| composition | unit cell, measured |
|---|---|
| YBa2Cu3O7 | a = 3.824 Å, b = 3.887 Å, c = 11.657 Å |
| UO3 (β) | a = 10.34 Å, b = 14.33 Å, c = 3.91 Å |
| PdS2Cl6 | a = 6.18 Å, b = 7.54 Å, c = 7.11 Å |
| Li2NiF4 (Fd-3m, inverse spinel) | a = 8.313 Å |
| Nb0.228Rh0.772 (Pm-3m, L1_2 (AuCu3 type)) | a = 3.844 Å |
| DyTaO4 (M' (monoclinic)) | a = 5.32 Å, b = 5.48 Å, c = 5.14 Å |
| Li3BN2 (β, monoclinic) | a = 5.15 Å, b = 7.082 Å, c = 6.791 Å |
| Fe3P (powder, ball-milled and annealed at 210 C, nanocrystalline 8 nm grains, in multiphase powder) | a = 9.098 Å, c = 4.488 Å |
| KPb2Cl5 (challacolloite) | a = 8.849 Å, b = 7.918 Å, c = 12.472 Å |
| BaFCl (P4/nmm, PbFCl type) | a = 4.391 Å |
| Gd2Ge2O7 (Fd-3m, pyrochlore, high-pressure form) | a = 9.995 Å |
| Ag2CdSnSe4 (orthorhombic) | a = 4.264 Å |
| NaAlSi3O8 (albite, synthetic, grown at 700 C for 44 days, 2 kbar) | a = 8.151 Å, b = 12.846 Å, c = 7.121 Å |
| Zn(OH)1.4(CrO4)0.3 (C6 type (CdI2)) | a = 3.15 Å, c = 7.1 Å |
| MgLa (Pm-3m, CsCl type) | a = 3.963 Å |
| Ga3Ni5 (Ga3Ni5 type) | a = 7.51 Å, b = 6.708 Å, c = 3.753 Å |
| ZnAgPS4 (orthorhombic) | a = 12.502 Å, b = 7.599 Å, c = 6.07 Å |
| Ca3Cu3(PO4)4 (monoclinic) | a = 17.619 Å, b = 4.899 Å, c = 8.917 Å |
| TlBa2Ca2Cu3O9 (P4/mmm, tetragonal) | a = 3.853 Å, c = 15.913 Å |
| Na2Si4O9 (ertixiite) | a = 5.975 Å |
| DySF (P4/nmm, PbFCl type) | c = 6.79 Å |
| Ga2O3 (Fd-3m, γ) | a = 8.3 Å |
| Sr3Pt2O7 (hexagonal, preliminary) | a = 9.69 Å, c = 18.43 Å |
| Pb3Sb2S6 (falkmanite, monoclinic) | c = 8.09 Å |